By experiment, one obtains for MgO (300 K) an elastic constant C11 of 299 GPa. By experiment, one obtains for Zn (adiabatic, 298 K) an elastic constant C11 of 161 GPa. Measurements on CaF2 (300 K) yield an elastic constant C11 of 164 GPa. Measurements on PbSe (cubic) yield an elastic constant C11 of 113 GPa. By experiment, one obtains for Al2Ca an elastic constant C11 of 97 GPa. By experiment, one obtains for GaAs (cubic, 298 K) an elastic constant C11 of 118 GPa. Measurements on Si (rounded, listed as longitudinal stiffness, 298 K) yield an elastic constant C11 of 170 GPa. Measurements on PbTiO3 (cubic paraelectric, 783 K) yield an elastic constant C11 of 234 GPa.